formula, source, static permittivity
"Ba2Ti9O20 (ceramic, at about 4 GHz)", measured, 40
"TiO2 (P42/mnm, rutile, at 1 kHz)", measured, 94
"Ba4.3167Sm9.4556Ti17AlO54 (ceramic, at microwave frequency)", measured, 70.2
"Pb0.79La0.21Ti0.9475O3 (ceramic, at 10 kHz, 298 K)", measured, 2000
"Al2O3 (ceramic, at MHz frequency)", measured, 9.5
"Rb6Sb4(SO4)3F12 (P3, along a)", measured, 8.7
"Ba(Tb0.5Ta0.5)O3 (ceramic, microwave frequency)", measured, 28
"Ba2NaNb5O15 (orthorhombic tungsten bronze, along c, 298 K)", measured, 51